Measured properties

compound & method & bond length [Å] \\
\hline
LiAs (P21/c, LiAs type, monoclinic, longer of two alternating chain distances, for As-As) & experiment & 2.5 \\
Sc2O3 (for Sc-O) & experiment & 2.1 \\
SmTaO4 (C2/c, powder, monoclinic, for Sm-O) & experiment & 2.3 \\
MnLa3AlS7 (P63, shortest, to S(3), for Al-S) & experiment & 2.1 \\
Ni (amorphous, film, first peak of RDF(r), for Ni-Ni, 4.2 K) & experiment & 2.5 \\
CdTe (for Cd-Te) & experiment & 2.8 \\
CoP3 (Im-3, skutterudite, longer side of pnicogen rectangle, for P-P) & experiment & 2.3 \\
Ta6Cl15 (Ia-3d, within Ta6 cluster, for Ta-Ta) & experiment & 2.9 \\
CdTe (for Cd-Te) & experiment & 2.8 \\
NbO2 (I41/a, low-temperature tetragonal (distorted rutile), short distance within Nb-Nb doublet, for Nb-Nb) & experiment & 2.7 \\
U2Al3Os (P63/mmc, MgZn2 type (C14), for U-U) & experiment & 3.3 \\
Pb2Sr2TbCu3O8 (Cmmm, powder, for Tb-O) & experiment & 2.4 \\
Li0.11MgZn1.89 (P63/mmc, 14-layer Laves phase, average, for Zn-Zn) & experiment & 2.6 \\
Ti3SiC2 (312 MAX phase, for Ti-Si) & experiment & 2.7 \\
V2O3 (R-3c, corundum, three longer V-O bonds, for V-O, 298 K) & experiment & 2 \\
WO2 (monoclinic, short metal-metal separation in chain along c, for W-W) & experiment & 2.5 \\
AgI (γ, for Ag-I) & experiment & 2.8 \\
NaAl(SO4)2(H2O)12 (alum, water H2O(2), second H, riding-motion corrected, for O-H) & experiment & 1 \\
LiI (Fm-3m, NaCl type, for Li-I) & experiment & 3 \\
CuPbAsS3 (Pmn21, seligmannite, shortest Pb-S distance, for Pb-S) & experiment & 2.8 \\
InI (Cmcm, TlI type, for In-I) & experiment & 3.2 \\
MnP4 (P-1, 2L triclinic, average, P atoms with two P neighbours, for P-P) & experiment & 2.2 \\
KNaPt(CN)4(H2O)3 (Cc, intra-chain Pt-Pt stacking distance, for Pt-Pt) & experiment & 3.3 \\
CdUO4 (R-3m, powder, α, for U-O) & experiment & 2 \\
NiSb (P63/mmc, NiAs type, for Ni-Ni) & experiment & 2.6 \\
FeSi (P213, six Fe neighbours, beyond the Si shell, for Fe-Fe) & experiment & 2.8 \\
Ag3P11 (Cm, monoclinic, mean, for Ag-P) & experiment & 2.5 \\
BiF3 (Fm-3m, for Bi-F) & experiment & 2.6 \\
K2Mo8O16 (Mo(1)-O(8), distorted clusters, for Mo-O) & experiment & 1.9 \\
SiO2 (low quartz (trigonal, called β in source), for Si-O) & experiment & 1.6 \\
Pr2Si2O7 (P21/c, G-type, shortest, Pr(2)-O(7), for Pr-O) & experiment & 2.3 \\
Co (P63/mmc, hcp (A3), for Co-Co) & experiment & 2.5 \\